Laboratory data

## W (Im-3m, bcc)
Experimental results
unit cell: a = 3.155 Å

## AsNi0.25Pd0.75 (P63/mmc, B8_1 (NiAs type))
Experimental results
unit cell: a = 3.66 Å, c = 5.03 Å

## Rh10Ga17 (derived from TiSi2 type)
Experimental results
unit cell: a = 5.813 Å, c = 47.46 Å

## Y3Al5O12 (Ia-3d, garnet, Nd-doped, laser-irradiated)
Experimental results
unit cell: a = 12.003 Å

## (NH4)3Co(NO2)6 (Fm-3, K3Co(NO2)6 type)
Experimental results
unit cell: a = 10.78 Å

## RbCrF4 (low-temperature, TlAlF4-related)
Experimental results
unit cell: a = 7.438 Å, c = 6.442 Å

## FeS2 (marcasite)
Experimental results
unit cell: a = 4.443 Å, b = 5.425 Å, c = 3.387 Å

## BaRu0.5Mn0.5O3 (P63/mmc, 6H perovskite)
Experimental results
unit cell: a = 5.689 Å, c = 13.931 Å

## YS (cubic)
Experimental results
unit cell: a = 5.466 Å

## AgGaSe2 (I-42d, chalcopyrite)
Experimental results
unit cell: a = 5.973 Å, c = 10.88 Å

## WC0.72 (Fm-3m, γ, cubic B1)
Experimental results
unit cell: a = 4.24 Å

## Ba0.5Sr1.5Zn2Fe12O22 (R-3m, powder, Y-type hexaferrite, sonochemical co-precipitation sample, 298 K)
Experimental results
unit cell: a = 5.842 Å, c = 43.681 Å

## VRh3 (Pm-3m, γ′, Cu3Au type)
Experimental results
unit cell: a = 3.784 Å

## Na2NiFeF7 (orthorhombic weberite type, 298 K)
Experimental results
unit cell: a = 7.245 Å, b = 10.32 Å, c = 7.458 Å

## Ba7Nb3.85Cr0.15MoO20.075 (P-3m1, powder, 7H polytype, 298 K)
Experimental results
unit cell: a = 5.862 Å, c = 16.538 Å

## NH4Br (Pm-3m, CsCl type (B2), phase below 411 K)
Experimental results
unit cell: a = 4.06 Å

## Sr(Zn0.5W0.5)O3 (perovskite type, tetragonal)
Experimental results
unit cell: a = 7.92 Å, c = 8.01 Å

## K0.3Ta0.3W0.7O3 (P63/mcm, hexagonal tungsten bronze)
Experimental results
unit cell: a = 7.333 Å, c = 7.685 Å

## Ti38Mn50V12 (P63/mmc, C14 Laves)
Experimental results
unit cell: a = 4.881 Å, c = 7.971 Å

## HBO2 (P-43n, cubic γ)
Experimental results
unit cell: a = 8.886 Å

## MgNi2 (P63/mmc, C36)
Experimental results
unit cell: c = 15.85 Å

## Pr2Pb(GeS4)2 (trigonal)
Experimental results
unit cell: a = 8.984 Å, c = 26.867 Å

## RbAgAl0.45Fe0.55F6 (CsAgFeF6 type)
Experimental results
unit cell: a = 7.19 Å, b = 7.39 Å, c = 10.32 Å

## SnSe (orthorhombic distorted rock-salt, 300 K)
Experimental results
unit cell: a = 11.57 Å, b = 4.19 Å, c = 4.46 Å

## Cd3As2 (P42/nmc, D5_9)
Experimental results
unit cell: a = 8.94 Å, c = 12.65 Å

## NbSe2 (P63/mmc, 2H)
Experimental results
unit cell: c = 12.6 Å

## YBa2Cu2.89Al0.11O7 (nominal O7, oxygen content not determined)
Experimental results
unit cell: a = 3.847 Å, b = 3.851 Å, c = 11.659 Å

## C60 (R-3m, 2D-R rhombohedral polymer, polymerised at 5 GPa, 773 K)
Experimental results
unit cell: a = 9.22 Å, c = 24.6 Å

## LaNi4.6Al0.4H5
Experimental results
unit cell: a = 5.358 Å

## PtSe2 (hexagonal)
Experimental results
unit cell: a = 3.732 Å, c = 5.072 Å

## Cs2Sn3S11 (monoclinic)
Experimental results
unit cell: a = 22.35 Å, b = 13.238 Å, c = 16.301 Å

## IrAl (Pm-3m, B2, Ir-rich, nominal 49 at.% Al, ingot alloy)
Experimental results
unit cell: a = 2.988 Å